Experimental results

As measured, Ca2.93Mg0.07Al0.02Si0.98O4.99 (powder, M3, supercell, Z = 36) is found to have a unit cell of a = 33.11 Å, b = 7.04 Å, c = 18.52 Å.
As measured, Fe6Ge2C (Pm-3m, CaTiO3 type) is found to have a unit cell of a = 3.66 Å.
As measured, YbMnO3 (orthorhombic, prepared at high pressure) is found to have a unit cell of a = 5.22 Å, b = 5.81 Å, c = 7.3 Å.
NH4Br (Pm-3m, CsCl type, form stable below 138 C) was studied experimentally, and its unit cell equals a = 4.05 Å.
SrO (Fm-3m, NaCl type) was studied experimentally, and its unit cell equals a = 5.16 Å.
As measured, Ce (P63/mmc, dhcp, beta phase) is found to have a unit cell of a = 3.68 Å, c = 11.86 Å.
P (black phosphorus, orthorhombic face-centred cell) was studied experimentally, and its unit cell equals a = 3.31 Å, b = 4.38 Å, c = 10.5 Å.
Fe0.94O (Fm-3m, powder, NaCl-type cubic (B1)) was studied experimentally, and its unit cell equals a = 4.31 Å.
As measured, Hg0.5Pb0.5Ba2Ca4Cu5O12 (tetragonal) is found to have a unit cell of a = 3.85 Å, c = 22.17 Å.
As measured, Pb9Sb8S21 (semseyite, monoclinic) is found to have a unit cell of c = 24.43 Å.
YbC6 (stage 1, two-layer repeat) was studied experimentally, and its unit cell equals c = 9.15 Å.
As measured, NiVO3 (triclinic distorted corundum) is found to have a unit cell of a = 4.93 Å, b = 5.38 Å, c = 4.9 Å.
PrB9O13(OH)4(H2O) was studied experimentally, and its unit cell equals a = 9.89 Å, b = 16.75 Å, c = 7.73 Å.
As measured, OsAsS (arsenopyrite type, 298 K) is found to have a unit cell of a = 5.96 Å.
As measured, P2O5 (S-P2O5 (layer lattice), Pnam setting) is found to have a unit cell of a = 9.23 Å, b = 7.18 Å, c = 4.94 Å.
MnAl2O4 (Fd-3m, galaxite, spinel, 298 K) was studied experimentally, and its unit cell equals a = 8.26 Å.